Consider MgY6Si2S14, which has a bandgap of approximately 2.26 eV.

Y6Si2.5S14 has a 2.4 eV bandgap.